Measurements on Cu3SbSe4 (I-42m, approximate) yield a melting point of 734 K. Measurements on Fe3O4 (β) yield a melting point of 1874 K. By experiment, one obtains for Cu2HgSiTe4 a melting point of 898 K. By experiment, one obtains for Sn a melting point of 501 K. By experiment, one obtains for SrBr2 (rhombic) a melting point of 930 K. By experiment, one obtains for Al2O3 (ceramic, 99.5% Al2O3 ceramic) a melting point of 2311 K. By experiment, one obtains for HBr (solid) a melting point of 186.2 K. By experiment, one obtains for NbCl5 a melting point of 477.9 K. By experiment, one obtains for Ni (Fm-3m, fcc) a melting point of 1725 K. Measurements on BeO (alpha) yield a melting point of 2843 K. By experiment, one obtains for FeS a melting point of 1470 K. Measurements on WOCl4 yield a melting point of 484.15 K. Measurements on InP (F-43m, sphalerite, congruent) yield a melting point of 1331 K. Measurements on Cs3Sb (Fm-3m, cubic) yield a melting point of 998 K. Measurements on PbSO4 (monoclinic) yield a melting point of 1443 K. Measurements on P (P4) yield a melting point of 317.31 K.